Sr12Al14O33 (film, 1.4e+21 carriers per cm³, electron-doped by removal of cage oxygen, metallic film, Hall) | measured | electron mobility 1 cm²/(V s)
Ga2O3 (β, n-type, highest value among Czochralski-grown crystals, Hall) | measured | electron mobility 152 cm²/(V s)
In2O3 (film, 1.2e+21 carriers per cm³, Sn-doped (ITO), laser-irradiated, deposited at 300 C, Hall) | measured | electron mobility 57 cm²/(V s)
Si (Fd-3m, 1e+17 carriers per cm³, diamond, 300 K) | measured | electron mobility 800 cm²/(V s)
GaN (film, 1.4e+17 carriers per cm³, n-type, unintentionally doped, 40 um thick HVPE film, Hall, 293 K) | measured | electron mobility 768 cm²/(V s)
Ag (Hall) | measured | electron mobility 57 cm²/(V s)
InP (semi-insulating by Fe diffusion, annealed 45 h at 900 C in P, Hall) | measured | electron mobility 3240 cm²/(V s)
B (300 K) | measured | electron mobility 1 cm²/(V s)
AlP (F-43m, 1e+17 carriers per cm³, zincblende, 300 K) | measured | electron mobility 50 cm²/(V s)
GaSb (F-43m, zinc blende, intrinsic or lightly doped, 300 K) | measured | electron mobility 5000 cm²/(V s)
TiC0.969 (Hall, 298 K) | measured | electron mobility 12.21 cm²/(V s)
Ga0.5In0.5Sb (polycrystal, 5.5e+18 carriers per cm³, Te-doped, 300 K) | measured | electron mobility 1577 cm²/(V s)
Mg2Pb (4.2 K) | measured | electron mobility 12000 cm²/(V s)
ZnO (film, 3.3e+16 carriers per cm³, undoped film grown by pulsed laser deposition at 450 C in 3 mTorr oxygen with 8% ozone, Hall) | measured | electron mobility 0.7 cm²/(V s)
GaAs (film, 2e+15 carriers per cm³, epitaxial MBE film, 300 K) | measured | electron mobility 7500 cm²/(V s)
GaAs (2.6e+16 carriers per cm³, n-type, not deliberately doped, 298 K) | measured | electron mobility 5480 cm²/(V s)
SiC (P63mc, 6H, doping 1e16 cm-3, along c, 298 K) | measured | electron mobility 97 cm²/(V s)
InAs (77 K) | measured | electron mobility 120000 cm²/(V s)
Ba7.99Ga15.80Cu0.033Sn30.16 (I-43m, 3.5e+19 carriers per cm³, type-VIII clathrate, n-type, Hall, 300 K) | measured | electron mobility 57.2 cm²/(V s)
SnSe2 (n-type, Hall) | measured | electron mobility 27 cm²/(V s)
CdIn2S4 (Fd-3m, spinel, rough value, 298 K) | measured | electron mobility 56 cm²/(V s)
InSb (F-43m, zincblende, 80 K) | measured | electron mobility 620000 cm²/(V s)
GaP | measured | electron mobility 250 cm²/(V s)
ZnO (film, 3.8e+20 carriers per cm³, Al-doped, sputtered at 20 W, Hall, 298 K) | measured | electron mobility 7.15 cm²/(V s)